Task: give the experimental result for ErAlO3.
Answer: magnetic order antiferromagnetic